Laboratory data

| composition | melting point [K], experimental |
|---|---|
| Nd | 1297 |
| NbBe12 (I4/mmm, D2b) | 1945 |
| I | 386.7 |
| H2S (I, triple point) | 187.57 |
| TiCl4 (triple point) | 250 |
| FeCl3 (hexagonal) | 580 |
| SiH4 (I) | 88.5 |
| Sn (I41/amd, white tin (tetragonal)) | 504.8 |
| Na2TiO3 (B) | 1303 |
| HCl (cubic) | 159 |
| As2S3 | 585 |
| CaAl2Si2O8 (anorthite, liquidus temperature) | 1830 |